Reported measurements

MgSiO3 (enstatite, incongruent) was studied experimentally, and its melting point equals 1830 K.

Ar (solid, triple point, 0.68 atm) was studied experimentally, and its melting point equals 83.7 K.

MoCl5 (monoclinic) was studied experimentally, and its melting point equals 470 K.

Cu2GeTe3 (melting or peritectic decomposition) was studied experimentally, and its melting point equals 765 K.

CoI2 was studied experimentally, and its melting point equals 793.15 K.

As measured, GeS2 (congruent) is found to have a melting point of 1113 K.

Ne (solid, approximate value) was studied experimentally, and its melting point equals 24.5 K.

GeSe (incongruent) was studied experimentally, and its melting point equals 943 K.

As measured, Na2CO3(H2O)10 (incongruent) is found to have a melting point of 306 K.

LiNbO3 (R3c, congruent composition) was studied experimentally, and its melting point equals 1513 K.

As measured, Ne (solid, at 760 Torr) is found to have a melting point of 24.6 K.

As measured, NOF (solid) is found to have a melting point of 141 K.